Laboratory data

formula & method & unit cell \\
\hline
Pb2Cu3O2(NO3)2(SeO3)2 & experiment & a = 5.884 Å, b = 12.186 Å, c = 19.371 Å \\
Cs2LiTmCl6 (Fm-3m, elpasolite (cubic K2NaAlF6 type)) & experiment & a = 10.439 Å \\
Mg2(UO2)(CO3)3(H2O)18 (bayleyite) & experiment & a = 26.56 Å, b = 15.256 Å, c = 6.505 Å \\
(NH4)(UO2)(VO4)(H2O)2.5 (powder) & experiment & a = 13.29 Å, b = 16.21 Å, c = 12.05 Å \\
Na7Zr6F31 (hexagonal axes) & experiment & a = 13.8 Å, c = 9.42 Å \\
Ca(Gd0.5Ta0.5)O3 (perovskite, monoclinic) & experiment & b = 4.04 Å \\
La (Im-3m, γ, bcc) & experiment & a = 4.26 Å \\
HgS (hypercinnabar) & experiment & a = 7.01 Å, c = 14.13 Å \\
TlLaSrCuO5 (P4/mmm, powder, TlBa2CuO5 type, nominal composition) & experiment & a = 3.78 Å, c = 8.806 Å \\
Ni10P3Sn5 (powder, T3, triclinic Ni10P3Sn5 type) & experiment & c = 10.123 Å \\
Er2Ni2Ga (Mo2NiB2 type) & experiment & a = 5.304 Å, b = 8.204 Å, c = 4.145 Å \\
DyRhO3 (orthorhombic) & experiment & a = 5.245 Å, b = 5.731 Å, c = 7.6 Å \\
Fe2O3 (maghemite (γ), cubic defect spinel, 298 K) & experiment & a = 8.339 Å \\
HoCo4B (P6/mmm, CeCo4B type, 298 K) & experiment & a = 4.978 Å \\
PbO2 (β) & experiment & a = 4.955 Å, c = 3.383 Å \\
MoSe2 (P63/mmc, drysdallite) & experiment & a = 3.287 Å, c = 12.925 Å \\
CdIn2Se4 (I-4, β, 300 K) & experiment & a = 5.81 Å \\
Si(V0.9Zr0.1)3 (Pm-3n, A15) & experiment & a = 4.724 Å \\
Ba3Pr2(BO3)4 & experiment & a = 7.733 Å, b = 16.843 Å, c = 9.009 Å \\
ErP5O14 (monoclinic II) & experiment & a = 12.835 Å, b = 12.705 Å, c = 12.363 Å \\
Fe (Fm-3m, γ (fcc)) & experiment & a = 3.585 Å \\
TbFe2Ge2 (I4/mmm, CeAl2Ga2 type) & experiment & a = 3.968 Å, c = 10.446 Å \\
WS2 (R3m, 3R) & experiment & a = 3.162 Å, c = 18.5 Å \\
CrGe (P213, FeSi type) & experiment & a = 4.78 Å \\
Fe3Al2(SiO4)3 (Ia-3d, garnet, synthetic, anhydrous) & experiment & a = 11.525 Å \\
CuInTe2 (I-42d, chalcopyrite) & experiment & a = 6.195 Å, c = 12.39 Å \\
Ba5In2Sb6 (orthorhombic) & experiment & a = 15.307 Å, b = 13.358 Å, c = 4.786 Å \\
Mn0.2Ga0.8S1.4 (P63mc, wurtzite, solid solution quenched from 1000 °C) & experiment & a = 3.724 Å, c = 6.095 Å \\
Xe2F11AuF6 & experiment & a = 9.115 Å, b = 8.542 Å, c = 15.726 Å \\
La3GeSb0.31Se7 (hexagonal) & experiment & a = 10.772 Å, c = 6.091 Å \\
PdScSi (Co2Si type) & experiment & a = 6.543 Å, b = 4.069 Å, c = 7.396 Å \\
Cd2Re2O7 (I-4m2, Cd2Re2O7 type, tetragonal, 13 K) & experiment & a = 7.233 Å, c = 10.218 Å \\